Reported measurements

| compound | hardness [GPa], lab-measured |
|---|---|
| ZrB2 (ceramic, hot hardness series, 296 K) | 20 |